{"formula": "Ca2GdRuO6 (double perovskite)", "source": "experimental", "Néel temperature [K]": 10}
{"formula": "MnO (NaCl type, rhombohedrally distorted)", "source": "experimental", "Néel temperature [K]": 118}
{"formula": "DyNi2B2C", "source": "experimental", "Néel temperature [K]": 10}
{"formula": "NdTiO3 (perovskite)", "source": "experimental", "Néel temperature [K]": 94}
{"formula": "Cr (Im-3m, bcc)", "source": "experimental", "Néel temperature [K]": 313}
{"formula": "Fe (Fm-3m, γ (fcc), coherent precipitates in Cu)", "source": "experimental", "Néel temperature [K]": 67}
{"formula": "Fe2O3 (R-3c, α)", "source": "experimental", "Néel temperature [K]": 956}
{"formula": "MnP (Pnma, ferromagnetic to antiferromagnetic transition)", "source": "experimental", "Néel temperature [K]": 47}
{"formula": "NdBa2Cu3O6 (rare-earth sublattice ordering, for Nd)", "source": "experimental", "Néel temperature [K]": 1.5}
{"formula": "Tb (to basal plane spiral)", "source": "experimental", "Néel temperature [K]": 230}
{"formula": "Pr(Sr0.1Ca0.9)2Mn2O7 (approximate)", "source": "experimental", "Néel temperature [K]": 150}
{"formula": "NiO (Fm-3m, NaCl type)", "source": "experimental", "Néel temperature [K]": 520}
{"formula": "Fe0.5Mn0.5", "source": "experimental", "Néel temperature [K]": 490}
{"formula": "ZnFe2O4 (spinel, approximate)", "source": "experimental", "Néel temperature [K]": 10}
{"formula": "Cr0.9815Mn0.0185", "source": "experimental", "Néel temperature [K]": 545}
{"formula": "Nd (lower transition, cubic sites order)", "source": "experimental", "Néel temperature [K]": 7.8}
{"formula": "FeO(OH) (γ (lepidocrocite))", "source": "experimental", "Néel temperature [K]": 70}
{"formula": "Gd2O3", "source": "experimental", "Néel temperature [K]": 1.5}
{"formula": "Cr0.94Mn0.06 (approximate)", "source": "experimental", "Néel temperature [K]": 670}
{"formula": "LaMn3V4O12", "source": "experimental", "Néel temperature [K]": 44}
{"formula": "Fe0.899Cd0.101Cl2", "source": "experimental", "Néel temperature [K]": 20}
{"formula": "FeF3 (FeF3 type, hexagonal)", "source": "experimental", "Néel temperature [K]": 363}
{"formula": "NiF2", "source": "experimental", "Néel temperature [K]": 73}
{"formula": "Ce (hexagonal close-packed)", "source": "experimental", "Néel temperature [K]": 12}